Laboratory data

When Fe0.9Rh0.1 (α, 4.2 K) is measured, the saturation moment per atom is 2.3 μB.

Researchers measured NiFe2O4 (spinel, 0 K) and found that its saturation moment per atom is 0.33 μB.